composition, source, Debye temperature [K]
"As2O3 (determined at T near half the Debye temperature, calorimetric)", experimental, 140
"SN (polymeric (SN)x, approximate value, calorimetric)", experimental, 170
MgAl2O4 (spinel), experimental, 950
"Ba8Ag6Ge40 (type-I clathrate, calorimetric)", experimental, 323
"Pr (low-temperature limit, approximate)", experimental, 130
"Cu (from measured elastic constants, elastic)", experimental, 344
"Pb (average over temperature range, calorimetric)", experimental, 86
"KCl (from low-temperature specific heat, calorimetric)", experimental, 230
"Ni45Co5Mn36.5In13.5 (austenite (A phase), field-cooled at 12 T to retain A phase, calorimetric)", experimental, 314
"Ca (fit where heat capacity is half the Dulong-Petit value, calorimetric)", experimental, 230
"Nb (from measured elastic constants by VRH averaging, elastic)", experimental, 268
Ta (elastic), experimental, 257